According to lab measurements, Bi2WO6 (Aurivillius n=1) has a unit cell of a = 5.46 Å, b = 5.44 Å, c = 16.43 Å.